Reported measurements

[measured] (NH4)3FeF6 (for Fe): effective paramagnetic moment = 5.9 μB
[measured] MnCl2 (R-3m, CdCl2 type, for Mn): effective paramagnetic moment = 5.94 μB
[measured] CeRuSn3 (Pm-3n, Pr3Rh4Sn13 type, Curie-Weiss fit above 100 K, for Ce): effective paramagnetic moment = 2.5 μB
[measured] Co3(PO4)2 (for Co): effective paramagnetic moment = 4.81 μB
[measured] Tb2Ti2O7 (Curie-Weiss fit at high temperature, for Tb): effective paramagnetic moment = 9.6 μB
[measured] Bi1.6Fe0.42Ti2O7 (Fd-3m, pyrochlore, oxygen-deficient, O7-δ; moment at the stated temperature, for Fe, 77 K): effective paramagnetic moment = 4.5 μB
[measured] K2ReCl6 (effective moment at 300 K, for Re, 300 K): effective paramagnetic moment = 3.25 μB
[measured] Cs3Mo2Br9 (temperature-dependent, coupled Mo-Mo pairs, for Mo, 300 K): effective paramagnetic moment = 0.52 μB
[measured] CeS (for Ce, 298 K): effective paramagnetic moment = 2.26 μB
[measured] UAl2 (approximate, low-temperature Curie-Weiss fit at 10 to 40 K with constant term, spin-fluctuation regime, for U, 10 to 40 K): effective paramagnetic moment = 0.4 μB
[measured] Gd5Rh3 (for Gd): effective paramagnetic moment = 7.98 μB
[measured] PdF2 (P42/mnm, powder, rutile, for Pd, 298 K): effective paramagnetic moment = 1.84 μB
[measured] Ce(NO3)3(H2O)5 (for Ce): effective paramagnetic moment = 2.39 μB
[measured] Ce (dhcp, for Ce): effective paramagnetic moment = 2.51 μB
[measured] Dy2(SO4)3(H2O)8 (powder, Curie-Weiss fit 83.9-290.5 K, for Dy): effective paramagnetic moment = 10.46 μB
[measured] Mn(NO3)2 (from susceptibility between 90 and 294 K, for Mn): effective paramagnetic moment = 5.48 μB